Measured properties

formula	unit cell (lab-measured)
V3B2 (P4/mbm, D5a)	a = 5.76 Å, c = 3.04 Å
CaTiO3 (perovskite, synthetic, indexed as cubic)	a = 7.61 Å
Cu0.1Mg0.9Al2O4 (Fd-3m, spinel, quenched from 1173 K)	a = 8.084 Å
SrBi4Ti4O15 (orthorhombic)	a = 5.428 Å, b = 5.438 Å, c = 40.94 Å
MnTe (P63/mmc, NiAs type)	a = 4.158 Å
Ag (polycrystal, secondary phase in manganite sample sintered at 600 C)	a = 4.085 Å
CaSO4 (anhydrite)	a = 7.006 Å, b = 6.998 Å, c = 6.245 Å
UP2O7 (Pa-3, K6_1 type)	a = 8.63 Å